## Ga (293 K)
Measured results
density: 5907 kg/m³

## LiH (7Li isotope, 298 K)
Measured results
density: 783 kg/m³

## TaSi2
Measured results
density: 9140 kg/m³

## CO2 (solid, solid at equilibrium with its vapour, 173.15 K)
Measured results
density: 1595.2 kg/m³

## CdS (hexagonal, 298 K)
Measured results
density: 4819 kg/m³

## GaP (zincblende, 298 K)
Measured results
density: 4138 kg/m³

## Sn (α (grey tin), cubic)
Measured results
density: 5769 kg/m³

## Mg2SiO4 (Imma, wadsleyite (β spinel), high-pressure phase, value at zero pressure, 290 K)
Measured results
density: 3473 kg/m³

## CoBr2(H2O)6 (298 K)
Measured results
density: 2460 kg/m³

## Nd(OH)3 (P63/m, hexagonal)
Measured results
density: 4920 kg/m³

## SnI4 (273 K)
Measured results
density: 4473 kg/m³

## Al (800 K)
Measured results
density: 2591 kg/m³